In the laboratory, La2SiO5 shows a monoclinic angle β of 108.67 °.
According to lab measurements, CrRh2Se4 (Cr3S4 type, 298 K) has a monoclinic angle β of 92.47 °.